Laboratory data

As2S3 (amorphous, film, obliquely deposited, annealed at 170 C, fit exponent n = 0.59, optical absorption) by measurement -> optical gap 2.5 eV
TiO2 (film, indirect, sputtered at 275 W, anatase or anatase-rutile mixture, Tauc plot) by measurement -> optical gap 3.1 eV
Sb2Se3 (film, orthorhombic, direct allowed, substrate 400 °C, minor Sb and Se, Tauc plot) by measurement -> optical gap 1.3 eV
ZnO (before n-type doping) by measurement -> optical gap 3.2 eV